Reported measurements

formula	Néel temperature (measured) [K]
CsCoBr3	28
Rb2CuCl2Br2	16.1
GdAuSn	35
SrMnO3 (perovskite, bulk, approximate)	250
MnCO3 (powder, weak ferromagnet (canted antiferromagnet))	32
PrB6 (Pm-3m, CaB6 type)	7
V6O13 (polycrystal, approximate)	55
Fe3(PO4)2(H2O)8 (vivianite, long-range order of Fe pairs)	8.8
Tb (P63/mmc, hcp, transition from antiferromagnetic spiral to paramagnetic)	225
DyB2C2 (LaB2C2 type)	15.3
Cu3(CO3)2(OH)2	1.86
MnCO3 (weak ferromagnetism)	32